formula	unit cell (measured)
Ag3Sn (P63/mmc, hcp)	a = 2.98 Å
Hg0.8Nb0.2Ba2CuO4.3 (powder, 1201)	a = 3.885 Å, c = 9.461 Å
Ba2Ce2NaFeTi2Si8O26(OH)(H2O) (orthojoaquinite-(Ce))	a = 10.49 Å, b = 9.66 Å, c = 22.26 Å
Ca10(PO4)6S (P-3, apatite)	a = 9.462 Å